When Ca (α, extruded wire, 723 K) is measured, the density is 1.5 g/cm³.
When La is measured, the density is 6.2 g/cm³.
When Al (cubic, 293 K) is measured, the density is 2.7 g/cm³.
Researchers measured NdCl3(H2O)6 (P2/c) and found that its density is 2.3 g/cm³.
Researchers measured CdCO3 (hexagonal) and found that its density is 5 g/cm³.
Researchers measured Pb12.65Sb11.35S28.35Cl2.65 (monoclinic) and found that its density is 6 g/cm³.
When TlCu7Se4 (crookesite, calculated from X-ray cell) is measured, the density is 7.4 g/cm³.
Researchers measured CaMn6Si3O16(H2O)7 (bostwickite) and found that its density is 2.9 g/cm³.
When SiO (300 K) is measured, the density is 2.2 g/cm³.
When YB6 (cubic hexaboride) is measured, the density is 3.7 g/cm³.
Researchers measured AlN (ceramic, 99% purity) and found that its density is 3.3 g/cm³.
When Tl2Fe3S4 (Ibam, Cs2Mn3S4 type, X-ray density) is measured, the density is 6.2 g/cm³.
Researchers measured CuCl (298 K) and found that its density is 4.1 g/cm³.
Researchers measured FeS2 (Pa-3, pyrite, given as specific gravity) and found that its density is 5 g/cm³.
Researchers measured NaBSi3O8 (P-1, reedmergnerite, calculated from unit cell) and found that its density is 2.8 g/cm³.
When TeO2 (Pbca, tellurite) is measured, the density is 5.9 g/cm³.